PbO (massicot (β), synthetic) by measurement -> density 9.6 g/cm³
UAl2 (face-centered cubic) by measurement -> density 8.1 g/cm³
Ge2Sb2Te5 (film, metastable cubic, annealed crystalline) by measurement -> density 6.1 g/cm³
Ag3AsS3 (proustite, specific gravity, rounded) by measurement -> density 5.6 g/cm³
PbS (Fm-3m, galena, calculated from lattice constants) by measurement -> density 7.6 g/cm³
AmCl3 (hexagonal, 298 K) by measurement -> density 5.9 g/cm³
TeO2 (one of two forms listed, form not named) by measurement -> density 5.9 g/cm³
CrPO4(H2O)3.5 by measurement -> density 2.1 g/cm³
AgCl (230 K) by measurement -> density 5.6 g/cm³
Hg(CNO)2 (fulminate) by measurement -> density 4.4 g/cm³
Pt0.647Ir0.353 by measurement -> density 22 g/cm³
Ge (77.2 K) by measurement -> density 5.3 g/cm³